Experimental results

compound, source, Curie temperature [°C]
Ba3Co1.35Zn0.65Fe24O41 (hexagonal ferrite), measured, 390
"Fe3O4 (Fd-3m, magnetite)", measured, 575
Li0.5Fe1.25Cr1.25O4, measured, 217
Ni, measured, 358
"Pr0.3Tb0.7Fe1.8Mn0.1 (polycrystal, cubic Laves, melt-spun ribbon, annealed at 500 C)", measured, 366
SrFe12O19 (approximate), measured, 450
"CoFe2O4 (Fd-3m, ceramic, spinel, sintered 1450 C 120 min, 85% dense)", measured, 510
Sm2Fe17N3 (N content 2.7 to 3.0 per formula unit), measured, 470